Experimental results

formula & method & density [kg/m³] \\
\hline
Na2CO3(H2O)10 & experiment & 1442 \\
As2O3 (293 K) & experiment & 3860 \\
H2O (ice, solid) & experiment & 920 \\
Cu (approximate representative value) & experiment & 8900 \\
Fe2(WO4)3 (tetragonal) & experiment & 7150 \\
V (bcc, 293 K) & experiment & 6160 \\
Ag (600 K) & experiment & 10300 \\
Cs (293 K) & experiment & 1899 \\
Mg0.8Fe0.2SiO3 (orthorhombic) & experiment & 3354 \\
CaBr2(H2O)6 & experiment & 2228 \\
ZnFe2O4 (Fd-3m, powder, spinel, X-ray density, nanocrystalline, nominal composition, secondary Fe2O3 phase present) & experiment & 5390.9 \\
Cd (polycrystal, 100 K) & experiment & 8800 \\
Eu (Im-3m, bcc) & experiment & 5200 \\
Nb (standard conditions) & experiment & 8570 \\
CdV2O6 (C2/m) & experiment & 4280 \\
Au (average for cast and hammered metal, 298 K) & experiment & 19300 \\
Os (100 K) & experiment & 22540 \\
SiO2 (α-quartz (low temperature)) & experiment & 2650 \\
GaAs (zincblende, 298 K) & experiment & 5320 \\
C (Fd-3m, diamond, CVD diamond) & experiment & 3515 \\
Ca(OH)2 & experiment & 2200 \\
Zn (200 K) & experiment & 7200 \\
Zn (298 K) & experiment & 7135 \\
NbB2 (hexagonal) & experiment & 7000 \\